Laboratory data

[experimental] Bi0.5Pb0.5Sc0.5Ti0.5O3 (film, perovskite, epitaxial film on SrRuO3/LaAlO3, tan delta 0.09, along [001], 298 K): static permittivity = 800
[experimental] BaTiO3 (constant stress, [111]-poled, engineered domains, domain size 60 um, along [111]): static permittivity = 1959